Laboratory data

| compound | electron mass [m_e], measured |
|---|---|
| SnO2 (density-of-states) | 0.3 |
| CdTe (polaron mass) | 0.098 |
| ZnSe | 0.142 |
| GaSb (F-43m, zincblende, Gamma valley) | 0.039 |
| SiC (P63mc, 4H, density-of-states, one valley) | 0.37 |
| PbS (transverse, 77 K) | 0.11 |
| Si (effective mass for motion in the plane of a 2D electron layer at the Si/SiO2 interface) | 0.19 |
| AlSb (longitudinal) | 1.8 |